Experimental results

| composition | cohesive energy [kJ/mol], experimental |
|---|---|
| Y (heat of sublimation) | 423.8 |
| Fe (Im-3m, bcc) | 414.07 |
| Ag (standard sublimation enthalpy, 298 K) | 284.9 |
| Zr (enthalpy of atomisation, 298 K) | 611 |
| In (atomisation energy) | 243 |
| Cr (bcc) | 395.4 |
| Na (standard enthalpy of sublimation, not 0 K) | 108.7 |
| Ba (heat of atomization at 298 K, 298 K) | 176 |
| Sr (atomisation enthalpy at 298 K, from the element's standard state, 298 K) | 163.6 |
| As (standard enthalpy of atomisation, 298 K) | 303 |
| Be (atomisation enthalpy) | 325 |
| Pt (atomisation enthalpy at 298 K, 298 K) | 565 |
| Ge (diamond structure) | 372 |
| Ga (standard atomisation enthalpy at 298 K, 298.15 K) | 276 |
| Cd (standard enthalpy of atomization) | 111.8 |
| KOH (enthalpy of atomisation at 298.15 K, 298.15 K) | 980.82 |
| P (standard enthalpy of atomisation) | 316.5 |
| Sc (atomisation enthalpy at 298.15 K, 298 K) | 377.8 |
| P (enthalpy of atomisation at 298 K, 298 K) | 316.5 |
| Cr (standard enthalpy of atomisation) | 397 |
| S | 277 |
| LiCl | 682 |
| Ta (heat of atomisation) | 782 |
| Xe (solid) | 16 |